Values from experiment

SrHfO3 (polycrystal, perovskite type, 91% dense) | experimental | Young's modulus 220 GPa
V | experimental | Young's modulus 124 GPa
Ni (approximate typical value) | experimental | Young's modulus 210 GPa
Ag (electrodeposit) | experimental | Young's modulus 75.8 GPa
Th (fcc, 298 K) | experimental | Young's modulus 71 GPa
Au (film, electroplated, 50 nm peak indentation depth) | experimental | Young's modulus 72 GPa
Mg (typical value) | experimental | Young's modulus 45 GPa
AlMoNbSiTaTiVZrN8 (film, nominal equimolar metals) | experimental | Young's modulus 350 GPa
Th (298 K) | experimental | Young's modulus 68.81 GPa
Sn (polycrystal, 99.98 wt% Sn, chill-cast) | experimental | Young's modulus 49.9 GPa
Al2O3 (ceramic, sintered alumina) | experimental | Young's modulus 375 GPa
K2Ti6O13 (whisker, along whisker axis) | experimental | Young's modulus 274.4 GPa
Fe3C (film, cementite, polycrystalline film, 210 nm thick) | experimental | Young's modulus 177 GPa
Si3N4 (ceramic, hot-pressed) | experimental | Young's modulus 302 GPa
Ni | experimental | Young's modulus 216 GPa
Sn (tetragonal (white tin)) | experimental | Young's modulus 53 GPa
Al2O3 (ceramic, commercial 99.9% alumina) | experimental | Young's modulus 406 GPa
LiIO3 | experimental | Young's modulus 55 GPa
SiO2 (amorphous, fused quartz, 293 K) | experimental | Young's modulus 68.948 GPa
MgF2 (298 K) | experimental | Young's modulus 138 GPa
SiC (film, CVD film, averaged value) | experimental | Young's modulus 331 GPa
VC (Fm-3m, B1) | experimental | Young's modulus 422 GPa
Mg (typical commercial-purity value) | experimental | Young's modulus 45 GPa
B4C (ceramic, pressureless sintered, porosity below 2%, 22.5 mass% C (slight carbon excess)) | experimental | Young's modulus 390 GPa
Ti4AlN3 | experimental | Young's modulus 310 GPa
GdPdBi (polycrystal, half-Heusler) | experimental | Young's modulus 102 GPa
BaTiO3 (ceramic, type B commercial ceramic, approximate) | experimental | Young's modulus 118 GPa
Nb (bcc, 293 K) | experimental | Young's modulus 96.5 GPa
Ni (whisker, along its axis) | experimental | Young's modulus 217 GPa
KNO3 | experimental | Young's modulus 18.9 GPa
TiB2 (hexagonal) | experimental | Young's modulus 560 GPa
Cu (polycrystal, oxygen-free copper, half-hard wrought) | experimental | Young's modulus 117 GPa